Laboratory data

Experiments find that Tc (4s, for Tc) has a core-level binding energy of 69.6 eV.